Pd2ZrIn is metallic, so its band gap is 0 eV. Palladium is a metal (Eg = 0 eV).